{"formula": "CaMnO3 (distorted perovskite)", "source": "experimental", "magnetic order": "antiferromagnetic"}
{"formula": "NdRhIn5 (tetragonal)", "source": "experimental", "magnetic order": "antiferromagnetic"}
{"formula": "FeNb4Se8 (easy axis parallel to c)", "source": "experimental", "magnetic order": "antiferromagnetic"}
{"formula": "Ho2Co7B3", "source": "experimental", "magnetic order": "ferrimagnetic"}
{"formula": "MnF2 (body-centred tetragonal Mn lattice)", "source": "experimental", "magnetic order": "antiferromagnetic"}
{"formula": "Er (0 K)", "source": "experimental", "magnetic order": "ferromagnetic"}
{"formula": "Fe44B4F52 (amorphous, film)", "source": "experimental", "magnetic order": "ferromagnetic"}
{"formula": "PrMn2Si2 (Mn sublattice, 1.8 K)", "source": "experimental", "magnetic order": "antiferromagnetic"}